Reported measurements

Measurements on Ag (purity at least 99.9%, 70 K) yield a thermal conductivity of 4.97 W/(cm K).
By experiment, one obtains for Sn (293 K) a thermal conductivity of 0.64 W/(cm K).
By experiment, one obtains for YAlO3 (orthorhombic perovskite, Nd-doped, in ac plane at 45 degrees to c axis) a thermal conductivity of 0.11 W/(cm K).
By experiment, one obtains for Tl (P63/mmc, hcp, 300 K) a thermal conductivity of 0.46 W/(cm K).
Measurements on Ca (Fm-3m, face centered cubic, 298 K) yield a thermal conductivity of 2.01 W/(cm K).
By experiment, one obtains for LaNa(MoO4)2 (I41/a, scheelite) a thermal conductivity of 0.022 W/(cm K).
Measurements on C (Fd-3m, polycrystal, diamond, CVD film, in-plane, 99.95% 12C enriched, 298 K) yield a thermal conductivity of 21.8 W/(cm K).
Measurements on C (Fd-3m, film, diamond, CVD film, sample SQ-E, round robin mean, 21% scatter) yield a thermal conductivity of 4.7 W/(cm K).
By experiment, one obtains for Sn (in the basal plane, 373.2 K) a thermal conductivity of 0.704 W/(cm K).
Measurements on Mg2Ge (298 K) yield a thermal conductivity of 0.1 W/(cm K).
By experiment, one obtains for BeO (beryllia substrate) a thermal conductivity of 2.5 W/(cm K).
By experiment, one obtains for SiC (stated as a high value) a thermal conductivity of 5 W/(cm K).
Measurements on Pb (low temperature, purity-dependent, 4.2 K) yield a thermal conductivity of 18 W/(cm K).
By experiment, one obtains for CaF2 (273.2 K) a thermal conductivity of 0.103 W/(cm K).
By experiment, one obtains for MgAl2O4 (spinel, natural ruby spinel, Cr and Fe impurities, 299.64 K) a thermal conductivity of 0.251 W/(cm K).
Measurements on ZrN (ceramic, pressed and sintered, density 6.84 g/cm3, 1109.8 K) yield a thermal conductivity of 0.123 W/(cm K).
By experiment, one obtains for Y3Al5O12 (Ia-3d, garnet, doped with 1 at% Nd, 100 K) a thermal conductivity of 0.58 W/(cm K).
By experiment, one obtains for Y3Fe5O12 (specimen cross-section 0.63 mm2, no applied field, along [130], 1.5 K) a thermal conductivity of 0.006 W/(cm K).
By experiment, one obtains for Zr (at least 99.9% pure, 6 K) a thermal conductivity of 0.652 W/(cm K).
By experiment, one obtains for Li0.03Mn0.97Se (p-type thermoelectric material, 573 K) a thermal conductivity of 0.017 W/(cm K).
Measurements on GaN (P63mc, wurtzite) yield a thermal conductivity of 2 W/(cm K).
Measurements on Fe (80 K) yield a thermal conductivity of 1.68 W/(cm K).
Measurements on Pb yield a thermal conductivity of 0.34 W/(cm K).
By experiment, one obtains for Si (approximate value) a thermal conductivity of 1.5 W/(cm K).
By experiment, one obtains for BeO (2290 K) a thermal conductivity of 0.112 W/(cm K).
Measurements on InSb (solid under melt-growth conditions) yield a thermal conductivity of 0.0474 W/(cm K).
Measurements on Si3N4 (300 K) yield a thermal conductivity of 0.19 W/(cm K).
By experiment, one obtains for Si (film, polycrystalline, n-doped CMOS gate layer, 21.4 ohm/sq, 300 K) a thermal conductivity of 0.235 W/(cm K).
By experiment, one obtains for Cu (hard drawn, 293 K) a thermal conductivity of 3.91 W/(cm K).
By experiment, one obtains for Ta (bcc, 298 K) a thermal conductivity of 0.575 W/(cm K).
Measurements on Cr (purity at least 99.9%, 300 K) yield a thermal conductivity of 0.903 W/(cm K).
Measurements on KH2PO4 (along c, 114 K) yield a thermal conductivity of 0.027 W/(cm K).